It takes 1.8 eV to lift an electron across the band gap of Tl3VS4. Take the band gap of TlSbSe2 to be approximately 0.82 eV.